Measured properties

formula	hole mass (experimental) [m_e]
GaSb (298 K)	0.4
GaP (F-43m, zincblende, 300 K)	0.5
Si (Fd-3m, diamond, approximately density-of-states)	0.55
GaAs (conductivity)	0.34